Laboratory data

## Pt (273 to 283 K)
Experimental results
heat capacity: 25.1 J/(mol K)

## AlCl3 (298 K)
Experimental results
heat capacity: 89.1 J/(mol K)

## PbMoO4 (I41/a, wulfenite, 282 to 322 K)
Experimental results
heat capacity: 127 J/(mol K)

## Sn (Fd-3m, α, 298 K)
Experimental results
heat capacity: 25.7 J/(mol K)

## PbO2 (297 K)
Experimental results
heat capacity: 64.8 J/(mol K)

## W (mean over 0-100 C, 273 to 373 K)
Experimental results
heat capacity: 25.7 J/(mol K)

## CuP2 (298 K)
Experimental results
heat capacity: 71.1 J/(mol K)

## U (mean over 0 to 100 C, 273 to 373 K)
Experimental results
heat capacity: 28.6 J/(mol K)

## ZnSe (polycrystal, CVD)
Experimental results
heat capacity: 51.2 J/(mol K)

## TiO2 (P42/mnm, rutile, 289 to 320 K)
Experimental results
heat capacity: 52.5 J/(mol K)

## V2O3 (298 K)
Experimental results
heat capacity: 103.2 J/(mol K)

## Mo (Im-3m, bcc, 293 K)
Experimental results
heat capacity: 24.9 J/(mol K)

## Mo (mean over range, 273 to 373 K)
Experimental results
heat capacity: 24.9 J/(mol K)

## HfO2
Experimental results
heat capacity: 59.1 J/(mol K)

## Na2SO4 (298.15 K)
Experimental results
heat capacity: 128 J/(mol K)

## CaCO3 (R-3c, calcite, 293 K)
Experimental results
heat capacity: 79.5 J/(mol K)

## CuO (298 K)
Experimental results
heat capacity: 44.4 J/(mol K)

## Al(NO3)3(H2O)6 (298.15 K)
Experimental results
heat capacity: 433.04 J/(mol K)

## Au2O3 (298 K)
Experimental results
heat capacity: 114.01 J/(mol K)

## Cu (annealed wire, 293 K)
Experimental results
heat capacity: 24.5 J/(mol K)

## Rb (Im-3m, bcc, 298.15 K)
Experimental results
heat capacity: 31.062 J/(mol K)

## MgO (300 K)
Experimental results
heat capacity: 36.2 J/(mol K)

## Yb (293 K)
Experimental results
heat capacity: 25.1 J/(mol K)

## Cu2S (298 K)
Experimental results
heat capacity: 76.9 J/(mol K)